Measured properties

According to lab measurements, SiO2 (amorphous, vitreous silica aged at 1000 C, 293 K) has a bulk modulus of 36 GPa.